Reported measurements

compound, source, diffusion prefactor D0 [cm²/s]
"Pd (low hydrogen concentration, for H)", measured, 0.0053
"Ti (polycrystal, beta, high-energy term of two-exponential fit, for Sn, 1223 to 1873 K)", measured, 10
"Si (diffusion in hydrogen, only two temperatures, for Tl, 1393 to 1663 K)", measured, 1.37
"Nb0.05Zr0.95 (polycrystal, for Nb, 1473 to 1773 K)", measured, 0.046
"Fe0.996Mo0.004 (for Mo, 1023 to 1148 K)", measured, 13000
"Fe0.81Cr0.19 (polycrystal, for Cr, 1073 to 1673 K)", measured, 0.18
"Cu (polycrystal, for Cr, 999 to 1338 K)", measured, 0.337
"WSi2 (bulk of silicide layer, Si powder with 2.5 wt% NaCl activator, for Si, 1473 to 1623 K)", measured, 2.3e-05